Measured properties

By experiment, one obtains for Ti0.57Fe0.43 (Pm-3m, B2 (CsCl type), metastable, splat-cooled) a unit cell of a = 3.011 Å. Measurements on Ca4Y6Si4P2O26 (apatite) yield a unit cell of a = 9.35 Å, c = 6.82 Å. By experiment, one obtains for Rb2ZnSn3S8 (β, cubic) a unit cell of a = 13.341 Å. By experiment, one obtains for BaSO4 (cubic, high-temperature modification) a unit cell of a = 7.39 Å. By experiment, one obtains for Pb2SO5 (lanarkite) a unit cell of a = 13.769 Å. By experiment, one obtains for C (Fd-3m, diamond, 298 K) a unit cell of a = 3.57 Å. By experiment, one obtains for Ba2Co9O14 (R-3m) a unit cell of a = 5.696 Å, c = 28.924 Å. Measurements on Zn0.98Cr0.01Co0.01O (P63mc, film, wurtzite, nominal dopant content) yield a unit cell of a = 3.25 Å, c = 5.19 Å. Measurements on Cs2Si2Te6 (monoclinic) yield a unit cell of a = 8.285 Å, b = 13.935 Å, c = 13.404 Å. Measurements on Ge3SnSe6Te (α, monoclinic) yield a unit cell of a = 7.955 Å, b = 6.969 Å, c = 6.064 Å. By experiment, one obtains for EuPtAs (I41md) a unit cell of a = 4.23 Å, c = 14.878 Å. By experiment, one obtains for LiCl (298 K) a unit cell of a = 5.14 Å. Measurements on Ba3Sc2O5Fe2As2 (I4/mmm, 32522 type) yield a unit cell of a = 4.133 Å, c = 28.355 Å. Measurements on Th (Fm-3m, fcc) yield a unit cell of a = 5.09 Å. By experiment, one obtains for Zn0.97Co0.01In0.02O (P63mc, film, wurtzite, nominal composition, sprayed nanofilm) a unit cell of c = 5.2 Å. By experiment, one obtains for Sr3UO6 (monoclinic) a unit cell of a = 5.959 Å, b = 6.179 Å, c = 8.553 Å. By experiment, one obtains for LaCoO3 (R-3c, rhombohedral perovskite) a unit cell of a = 5.433 Å, c = 13.074 Å. By experiment, one obtains for Ag0.82La3SnS7 (hexagonal) a unit cell of a = 10.373 Å, c = 6.003 Å. By experiment, one obtains for ZnAlSe2 (I-42d, chalcopyrite) a unit cell of a = 5.532 Å, c = 10.914 Å. Measurements on Li2ZnGeS4 (β, monoclinic) yield a unit cell of a = 6.213 Å, b = 6.525 Å, c = 7.83 Å. By experiment, one obtains for KAl2(AlSi3O10)(OH)2 (muscovite) a unit cell of a = 5.19 Å, b = 9 Å, c = 20 Å. By experiment, one obtains for Pm2O3 (hexagonal A-type) a unit cell of a = 3.802 Å, c = 5.954 Å. Measurements on LaNiO3 (perovskite, pseudocubic lattice parameter) yield a unit cell of a = 3.859 Å. By experiment, one obtains for Ce1.25Bi3.78S8 a unit cell of a = 16.55 Å, b = 4.05 Å, c = 21.52 Å.